| composition | extinction coefficient, lab-measured |
|---|---|
| Au (film, at 600 nm, vacuum-deposited thin film) | 2.9 |
| PbS (at 488 nm, 298 K) | 2 |
| Ni (at 589 nm) | 3.3 |
| Al (at 10600 nm) | 93 |
| NaCl (at 60 nm) | 0.3 |
| CdTe (at 413.3 nm) | 0.86 |
| Pt (at 10000 nm, 300 K) | 38 |
| Ag (at 589 nm, bulk metal surface in vacuum) | 3.7 |
| Al (film, at 635.8 nm, evaporated in ultrahigh vacuum, unoxidized, composite data, 298 K) | 7.7 |
| Pt (at 1000 nm) | 5.8 |
| Ge33S67 (amorphous, film, at 632.8 nm, before light exposure) | 0.005 |
| Pt (at 7000 nm) | 25 |
| Ag (film, at 2000 nm) | 13 |
| GaAs (at 1e+06 nm, at 300 GHz, partly sample-dependent) | 0.003 |
| LiF (at 84.92 nm) | 0.74 |
| GaP (at 225.4 nm) | 3.6 |
| GaSb (at 1800 nm, 300 K) | 0.00055 |
| Ni2Si (film, at 12398 nm, polycrystalline film) | 18 |
| Ca (at 488 nm) | 2 |
| Si (at 310 nm) | 3.6 |
| InAs (at 195 nm, cubic) | 2.1 |
| Au (at 441 nm, electrolytic) | 1.9 |
| CrSi2 (film, at 1549.8 nm, polycrystalline film) | 1.8 |
| Ag (film, at 1500 nm, chemically deposited, 298 K) | 11 |